Laboratory data

Task: give the experimental result for K1.5Rb0.5AgF4 (2D ferromagnetic coupling).
Answer: magnetic order ferromagnetic

Q: What magnetic order has been measured for Fe3O4 (spinel)?
A: ferrimagnetic.